formula	unit cell (lab-measured)
Ti2O (hexagonal)	a = 2.96 Å, c = 4.84 Å
Rh2MnAl (B2 (disordered Heusler), doubled cell, 2a of the B2 cell)	a = 6 Å
Nb2C (α, orthorhombic ζ-Fe2N type superstructure, larger cell with doubled axes)	a = 12.36 Å, b = 10.86 Å, c = 4.97 Å
Cu3BiS3 (wittichenite)	a = 7.69 Å, b = 10.39 Å, c = 6.71 Å
U3Cu3Sn4 (I-43d, polycrystal, Y3Au3Sb4 type)	a = 9.52 Å
Tb(Fe0.91Mo0.09)12 (I4/mmm, ThMn12 type)	a = 8.5 Å, c = 4.77 Å
Co2TiSn (Fm-3m, L2_1)	a = 6.07 Å
Lu0.2Y0.8AlO3 (powder, orthorhombic perovskite, Ce-doped, composition is that of the melt)	c = 7.36 Å